Values from experiment

composition	unit cell (lab-measured)
V2O2(OH)3 (häggite)	a = 12.17 Å, b = 2.99 Å, c = 4.83 Å
OsAs2 (loellingite)	b = 6.19 Å